Measured properties

BiCuSeO (P4/nmm, ZrCuSiAs type, approximate, for Bi-O) | experimental | bond length 2.33 Å
MnP4 (triclinic 2-layer (2L), average, P atoms with two P neighbours, for P-P) | experimental | bond length 2.216 Å